Values from experiment

TiO2 (Pbca, brookite) | lab-measured | density 4.17 g/cm³